Reported measurements

formula	density (lab-measured) [g/cm³]
Hf2TlC (211 MAX phase, theoretical density from lattice parameters)	13.65
Pb(HSeO3)2 (orthorhombic, experimental density)	5.19
Mg3BN3 (tetragonal, high-pressure phase)	2.75
SbTaO4 (Pna21, stibiotantalite, calculated from X-ray cell)	7.53
Ag3AsS3 (C2/c, xanthoconite, calculated from X-ray cell)	5.53
Cr1.7P (hexagonal)	6.1
SiO2 (quartz)	2.63
Sn (specific gravity, 1807 data)	7.3